Measured properties

Q: What refractive index has been measured for TiO2 (anatase)?
A: 2.5.